Experimental results

Na2SO4(H2O)10 by measurement -> unit cell a = 11.43 Å, b = 10.34 Å, c = 12.9 Å
AmSb (Fm-3m, NaCl type) by measurement -> unit cell a = 6.239 Å
Al(UO2)3(PO4)2(OH)3 (upalite) by measurement -> unit cell b = 16.81 Å
Ca4F1.5(OH)0.5Si2O7 (cuspidine) by measurement -> unit cell a = 7.518 Å, b = 10.521 Å, c = 10.906 Å
(NH4)Mo3O9 by measurement -> unit cell a = 14.819 Å, b = 7.708 Å, c = 6.386 Å
Ca4Na6F2(SO4)6 (P63/m, H5_7 type) by measurement -> unit cell a = 9.53 Å
K6Be3Si6O18(H2O)9 (P32, OSB-1 (OSO framework type)) by measurement -> unit cell a = 10.093 Å, c = 7.626 Å
La0.667Ca0.333MnO3 (powder, orthorhombic perovskite) by measurement -> unit cell a = 5.449 Å, b = 7.695 Å, c = 5.464 Å
CuDyS2 (orthorhombic CuErS2 type) by measurement -> unit cell a = 6.33 Å, b = 13.64 Å, c = 3.93 Å
Li2Zn3(SeO3)4(H2O)2 by measurement -> unit cell a = 8.123 Å, b = 9.139 Å, c = 7.938 Å
RhNbO4 by measurement -> unit cell a = 4.695 Å, c = 3.02 Å
Cu4Hg3 (gamma brass type) by measurement -> unit cell a = 9.419 Å
Ba0.90Sr0.10TiO3 (ceramic, tetragonal perovskite) by measurement -> unit cell a = 3.987 Å, c = 4.017 Å
PbSnBi6S11 (orthorhombic) by measurement -> unit cell a = 11.18 Å, b = 4.12 Å, c = 11.54 Å
CaI2 (P-3m1, CdI2 type) by measurement -> unit cell a = 4.49 Å
NaCa2Al5Si5O20(H2O)6 (thomsonite) by measurement -> unit cell a = 13 Å, b = 13 Å, c = 13.2 Å
HgLi2Tl (B2) by measurement -> unit cell a = 3.352 Å
FeTi (Pm-3m, CsCl type) by measurement -> unit cell a = 2.976 Å
ZnO (P63mc, wurtzite) by measurement -> unit cell a = 3.24 Å, c = 5.196 Å
Be21Co5 (deformed γ-brass type) by measurement -> unit cell a = 7.68 Å
Mn2GeTe4 (orthorhombic) by measurement -> unit cell c = 6.592 Å
Th0.25Y0.32WO4 (cubic) by measurement -> unit cell a = 7.059 Å
TiFe2 (P63/mmc, C14) by measurement -> unit cell a = 4.77 Å, c = 7.75 Å
K2SO4 (orthorhombic) by measurement -> unit cell a = 10.028 Å, b = 7.435 Å, c = 5.743 Å
Sm2Fe17N2.5 (R-3m, Th2Zn17 type) by measurement -> unit cell a = 8.73 Å, c = 12.64 Å
Ti (P63/mmc, hcp) by measurement -> unit cell a = 2.951 Å, c = 4.678 Å
K2CrO4 (Na2SO4(I) type, high-temperature hexagonal phase) by measurement -> unit cell a = 6.125 Å, c = 8.245 Å
Ru(NH3)5N2I2 (cubic) by measurement -> unit cell a = 10.94 Å
HoAlO3 (powder, distorted perovskite) by measurement -> unit cell a = 5.182 Å, b = 5.324 Å, c = 7.37 Å
Hg2TeO3 (magnolite) by measurement -> unit cell a = 5.958 Å, b = 10.576 Å, c = 3.749 Å
Al2(UO2)(PO4)2(OH)2(H2O)8 (furongite, triclinic, Hunan material) by measurement -> unit cell a = 17.87 Å, b = 14.18 Å, c = 12.18 Å
Mg6Fe2(OH)16CO3(H2O)4 (pyroaurite, trigonal) by measurement -> unit cell a = 6.19 Å, c = 46.54 Å